Measured properties

| compound | density [g/cm³], lab-measured |
|---|---|
| W (polycrystal, metal wire) | 19 |
| Cu3ErS3 (P-3, trigonal) | 6.2 |
| KCl (crystal at melting point, 1049 K) | 1.8 |
| Au0.492Cu0.508 | 15 |
| CsI (Pm-3m, CsCl type) | 4.5 |
| Mo2N (fcc) | 9.5 |
| IrSi3 (hexagonal) | 8.6 |
| CuS | 4.7 |
| Pb7Sb8S19 (heteromorphite, monoclinic, specific gravity of mineral) | 5.7 |
| Ba3ZnTa2O9 (perovskite, theoretical density from lattice constants) | 7.9 |
| Ti (293 K) | 4.5 |
| GaSb4S6Se (orthorhombic, experimental) | 4.6 |
| FeWO4 (ferberite, monoclinic) | 7.5 |
| Al (99.999% purity, 298 K) | 2.7 |
| Fe (α (bcc), 298 K) | 7.9 |
| Ge (printed as specific gravity) | 5.3 |
| Be2PO4OH(H2O)4 (moraesite) | 1.8 |
| ZnO (P63mc, zincite) | 5.7 |
| Ba0.6K0.4BiO3 (Pm-3m) | 7.5 |
| NH4HSO3 (293 K) | 2 |
| Cu (Fm-3m, fcc, from unit cell) | 8.9 |
| SeO2 (selenolite, tetragonal, 299 K) | 4.2 |
| RbGaGeSe4 (orthorhombic, from X-ray cell) | 4.4 |
| Ca3Fe2(SiO4)3 (Ia-3d, andradite garnet, natural gem) | 3.8 |
| (NPBr2)3 (Pnma) | 3.2 |
| ZrH1.94 | 5.6 |
| SrAl3(PO4)2(OH)5(H2O) (R-3m, goyazite, calculated from X-ray cell) | 3.3 |
| Na3AlSiTe4 | 4 |
| MgH2 (P42/mnm, β, rutile type, calculated from unit cell) | 1.4 |
| BeO (bromellite) | 3 |
| Al2Si2O5(OH)4 (kaolinite, specific gravity) | 2.6 |
| Li (Im-3m, bcc, 293 K) | 0.53 |